Laboratory data

As measured, LaZn11 (body-centred tetragonal) is found to have a unit cell of a = 10.68 Å, c = 6.87 Å.
As measured, TbMnO3 (orthorhombic) is found to have a unit cell of a = 5.297 Å, b = 5.831 Å, c = 7.403 Å.
Sr2Co2O5 (brownmillerite, orthorhombic cell with ordered tetrahedral chains, Pcmb setting) was studied experimentally, and its unit cell equals a = 5.464 Å, b = 15.649 Å.
As measured, Cu2MnSnS4 (tetragonal) is found to have a unit cell of c = 10.818 Å.
As measured, Sn2P2S6 (monoclinic, second modification) is found to have a unit cell of a = 6.529 Å.
NbN0.988 (Fm-3m, polycrystal, delta, B1 (rock-salt)) was studied experimentally, and its unit cell equals a = 4.373 Å.
TiNI (FeOCl type) was studied experimentally, and its unit cell equals a = 3.941 Å, b = 3.515 Å, c = 8.955 Å.
As measured, Cu0.32In1.74Ga0.84S4 (P-3m1, CIGS4, ZnIn2S4 type I) is found to have a unit cell of a = 3.82 Å, c = 12.182 Å.
Bi2.2Sr2Ca0.8Cu2O8 (orthorhombic, unspecified oxygen excess) was studied experimentally, and its unit cell equals a = 5.414 Å, b = 5.418 Å, c = 30.89 Å.
As measured, ZrC (Fm-3m, B1 (NaCl), 298 K) is found to have a unit cell of a = 4.703 Å.
CaB6 (cubic hexaboride) was studied experimentally, and its unit cell equals a = 4.145 Å.
Bi2Sr2Ca2Cu3O10 (2223, tetragonal) was studied experimentally, and its unit cell equals a = 3.8 Å, c = 37.1 Å.
FeZr2 (Fd-3m, NiTi2 type, high-temperature phase) was studied experimentally, and its unit cell equals a = 12.14 Å.
As measured, PbBi2Te4 (trigonal) is found to have a unit cell of c = 41.77 Å.
Na2Al2Si3O10(H2O)2 (natrolite) was studied experimentally, and its unit cell equals a = 18.3 Å, b = 18.63 Å, c = 6.6 Å.
Ca10(PO4)6Cl2 (powder, hexagonal) was studied experimentally, and its unit cell equals a = 9.618 Å, c = 6.792 Å.
Ag12Pb13Mn11Sb44S96 (lasmanisite, orthorhombic) was studied experimentally, and its unit cell equals a = 13.051 Å, b = 16.264 Å, c = 19.365 Å.
Ni10P3Sn (Ni10P3Sn type) was studied experimentally, and its unit cell equals a = 7.683 Å.
CuAg7HgPb7Sb24S48 (andreadiniite) was studied experimentally, and its unit cell equals b = 17.009 Å.
As measured, YCr3S6 (orthorhombic) is found to have a unit cell of c = 10.52 Å.
As measured, NaWO3 (Pm-3m, cubic perovskite) is found to have a unit cell of a = 3.866 Å.
Li2NH (cubic) was studied experimentally, and its unit cell equals a = 5.047 Å.
K2S2O8 was studied experimentally, and its unit cell equals a = 5.1 Å.
As measured, Ti(B0.69N0.24O0.04C0.03)1.65 (P6/mmm, film, AlB2 type, nanocrystalline sputtered film, approximate composition from AES) is found to have a unit cell of a = 3.11 Å, c = 3.23 Å.
As measured, CuBe2 (cubic) is found to have a unit cell of a = 5.952 Å.
As measured, Mo3Pt (Pm-3n, A15) is found to have a unit cell of a = 4.989 Å.
As measured, Cu69.4Ni3.44Al27.17 (2H martensite, monoclinic cell, unique axis c, gamma 92.07 deg) is found to have a unit cell of a = 6.089 Å, b = 6.089 Å, c = 5.368 Å.
AgInS2 (I-42d, chalcopyrite, 300 K) was studied experimentally, and its unit cell equals a = 5.82 Å.
As measured, Ni21In2P6 (cubic) is found to have a unit cell of a = 11.112 Å.
As measured, Ba14CaN6Na7 (R-3c, 293 K) is found to have a unit cell of a = 11.36 Å, c = 63.061 Å.
As measured, K2Ca2Mg(SO4)4(H2O)2 (polyhalite, triclinic F-centred cell) is found to have a unit cell of a = 11.68 Å, b = 16.33 Å, c = 7.6 Å.
PbI2 was studied experimentally, and its unit cell equals a = 4.54 Å.